Reported measurements

## (ZrO2)0.8(Y2O3)0.2 (cubic)
Measured results
elastic constant C44: 65 GPa

## Sn (tetragonal, adiabatic, 298 K)
Measured results
elastic constant C44: 22 GPa

## NaCl (600 K)
Measured results
elastic constant C44: 11.71 GPa

## NH4H2PO4 (293 K)
Measured results
elastic constant C44: 8.56 GPa